Some typical values of the energy gap are 0 eV for Ni₂₁Zr₈, 0 eV for lanthanum pentanickel, 0 eV for Cu0.9Ni0.1 and 0.27 eV for U₃Ni₃Sb₄.